Values from experiment

By experiment, one obtains for Al (at 1550 nm) an extinction coefficient of 15.7.
By experiment, one obtains for Si (Fd-3m, at 248 nm, diamond cubic) an extinction coefficient of 3.565.
By experiment, one obtains for GaAs (at 590.2 nm, 298 K) an extinction coefficient of 0.24.
By experiment, one obtains for Cu (film, at 1611 nm) an extinction coefficient of 11.12.
By experiment, one obtains for Si (at 550 nm) an extinction coefficient of 0.0284.
Measurements on SiC (at 2000 nm, hexagonal, in the basal plane) yield an extinction coefficient of 0.000398.
Measurements on Na (at 665 nm) yield an extinction coefficient of 2.8.
Measurements on TiO2 (film, at 640 nm, 280 nm thick, substrate at room temperature) yield an extinction coefficient of 0.001.
Measurements on GaP (at 194 nm) yield an extinction coefficient of 2.085.
Measurements on Pt (at 257 nm) yield an extinction coefficient of 1.65.
By experiment, one obtains for Al (film, at 436 nm, evaporated) an extinction coefficient of 4.84.
By experiment, one obtains for Pb (at 1064 nm) an extinction coefficient of 6.5.
Measurements on GaAs (at 543 nm) yield an extinction coefficient of 0.31.
Measurements on Au (at 1064 nm) yield an extinction coefficient of 6.73.
Measurements on Al (film, at 800 nm, unannealed film, 89% dense, 78 K) yield an extinction coefficient of 6.
By experiment, one obtains for Al (at 436 nm) an extinction coefficient of 5.35.
Measurements on ZnS (at 58.4 nm) yield an extinction coefficient of 0.2.
By experiment, one obtains for Au (film, at 550 nm) an extinction coefficient of 2.3.
Measurements on AlSb (at 31300 nm, 300 K) yield an extinction coefficient of 11.73.
By experiment, one obtains for C (at 200 nm, graphite, in the basal plane, 298 K) an extinction coefficient of 1.3102.
Measurements on Ag (at 10600 nm) yield an extinction coefficient of 69.
Measurements on Cr (at 668 nm, polished bulk mirror) yield an extinction coefficient of 4.302.
Measurements on InSb (at 193 nm, 298 K) yield an extinction coefficient of 1.7.
Measurements on Si (at 550 nm, 300 K) yield an extinction coefficient of 0.031.